Measured properties

- CaHPO4(H2O)2 (298 K): heat capacity (experimental) 197 J/(mol K)